Rh2Ga9 has a gap of 0 eV. It is a metal. Re6Se8Cl2 (E_g = 1.58 eV) is a semiconductor.